Y₅Si₃
Band gap: 0 eV

MgY₆Si₂S₁₄
Band gap: 2.26 eV